As measured, SeBr2O is found to have a melting point of 46 °C.
Mo3Si (Pm-3n, A15) was studied experimentally, and its melting point equals 2050 °C.
Na2ZrCl6 (above 1 atm decomposition temperature) was studied experimentally, and its melting point equals 646 °C.
As measured, KCdF3 (congruent) is found to have a melting point of 949 °C.